Reported measurements

Mn3Al2Si3O12 (Ia-3d, spessartite, garnet, 95 mol% spessartite, 298 K) | experimental | elastic constant C11 309.5 GPa
LaB6 (200 K) | experimental | elastic constant C11 474 GPa
Zn (P63/mmc, hcp, 670 K) | experimental | elastic constant C11 133.95 GPa
Si3N4 (298 K) | experimental | elastic constant C11 433 GPa
SiO2 (α-quartz, approximately constant field) | experimental | elastic constant C11 86.6 GPa
NH4H2PO4 (tetragonal, 298 K) | experimental | elastic constant C11 67.3 GPa
Y (hexagonal, adiabatic, 298 K) | experimental | elastic constant C11 77.9 GPa
ZnSe (F-43m, zincblende) | experimental | elastic constant C11 90.3 GPa
PbTe (altaite, 298 K) | experimental | elastic constant C11 105.3 GPa
K2.89Li1.55Nb5.11O15 (tetragonal) | experimental | elastic constant C11 220 GPa
Au | experimental | elastic constant C11 201.63 GPa
CsCl (Pm-3m, cesium chloride) | experimental | elastic constant C11 36.4 GPa
CsI (Pm-3m, CsCl type, 298 K) | experimental | elastic constant C11 24.5 GPa
Ti0.7163Cr0.2837 (β, brine quenched, 298 K) | experimental | elastic constant C11 159.1 GPa
YBa2Cu3O7 (oxygen content 7-x) | experimental | elastic constant C11 231 GPa
Al (low-temperature measurement) | experimental | elastic constant C11 114.3 GPa
LiCl (Fm-3m, NaCl structure, adiabatic, 4.2 K) | experimental | elastic constant C11 60.74 GPa
Y3Al5O12 (Ia-3d, garnet) | experimental | elastic constant C11 333 GPa
Mg2SiO4 (forsterite, 300 K) | experimental | elastic constant C11 330 GPa
Cd (hexagonal) | experimental | elastic constant C11 109 GPa
Zn (hexagonal, adiabatic, 400 K) | experimental | elastic constant C11 155.9 GPa
FeSO4(H2O)7 (monoclinic, 298 K) | experimental | elastic constant C11 34.9 GPa
SiC (F-43m, 3C) | experimental | elastic constant C11 390 GPa
Fe3O4 (magnetite, spinel, 298 K) | experimental | elastic constant C11 275 GPa
Ni (298 K) | experimental | elastic constant C11 252.8 GPa
TlBr (450 K) | experimental | elastic constant C11 33.95 GPa
KBr (873 K) | experimental | elastic constant C11 19.3 GPa
Al2O3 (R-3c, 300 K) | experimental | elastic constant C11 496.8 GPa
LiTaO3 (trigonal, constant electric field) | experimental | elastic constant C11 233 GPa
Al2O3 (trigonal) | experimental | elastic constant C11 497 GPa
InAs (F-43m, 2.4e+17 carriers per cm³, zincblende, 300 K) | experimental | elastic constant C11 86.5 GPa
KBr (293 K) | experimental | elastic constant C11 34.5 GPa